Ti3GeC2 (323 to 1473 K) by measurement -> linear thermal expansion coefficient 7.8 10⁻⁶/K